Laboratory data

Q: What monoclinic angle β has been measured for Cu3Zr2F14(H2O)16 (monoclinic)?
A: 91.8 °.

Task: give the experimental result for SrBiO3 (monoclinic).
Answer: monoclinic angle β 90.06 °

Task: give the experimental result for Dy3(BO3)2F3 (293 K).
Answer: monoclinic angle β 97.3 °

Task: give the experimental result for CdY4S7 (Y5S7 type).
Answer: monoclinic angle β 105.7 °

Task: give the experimental result for MoOCl2 (monoclinic).
Answer: monoclinic angle β 104.8 °

Task: give the experimental result for Na8KSi9O18(OH)9(H2O)19 (megacyclite).
Answer: monoclinic angle β 94.47 °

Q: What monoclinic angle β has been measured for K2Ca(SO4)2(H2O) (syngenite, 298 K)?
A: 104 °.

Task: give the experimental result for Ca3Fe4(OH)6(H2O)3(AsO4)4 (arseniosiderite).
Answer: monoclinic angle β 96 °

Task: give the experimental result for Fe3Ga4 (Fe3Ga4 type, monoclinic).
Answer: monoclinic angle β 106.67 °

Q: What monoclinic angle β has been measured for BeRbPO4 (room-temperature form, tridymite-like)?
A: 90 °.

Q: What monoclinic angle β has been measured for Na2TeO4 (monoclinic)?
A: 103.27 °.

Q: What monoclinic angle β has been measured for LaB3O6?
A: 127.06 °.

Q: What monoclinic angle β has been measured for ErNiO3 (monoclinic)?
A: 90.11 °.

Task: give the experimental result for Ni3.4Sn4 (powder, 7 nm crystallites in ball-milled composite with carbon-coated Si).
Answer: monoclinic angle β 104.31 °

Q: What monoclinic angle β has been measured for (SnS)6(InS2)4?
A: 105.81 °.

Q: What monoclinic angle β has been measured for Li4SiO4?
A: 90.25 °.